Values from experiment

NaI (tightly bound (Frenkel) exciton) was studied experimentally, and its exciton binding energy equals 0.3 eV. As measured, WSe2 (monolayer) is found to have an exciton binding energy of 0.4 eV. NaI (n=1, hydrogenic series fit, 85 K) was studied experimentally, and its exciton binding energy equals 0.28 eV. As measured, CuCl is found to have an exciton binding energy of 0.19 eV. As measured, AgBr is found to have an exciton binding energy of 0.022 eV. As measured, ZnS (P63mc, wurtzite, B exciton) is found to have an exciton binding energy of 0.04 eV. SiC (P63mc, 4H) was studied experimentally, and its exciton binding energy equals 0.025 eV. As measured, InSb is found to have an exciton binding energy of 0.00052 eV.